{"formula": "Na (bcc, 293 K)", "source": "experimental", "density [g/cm³]": 0.971}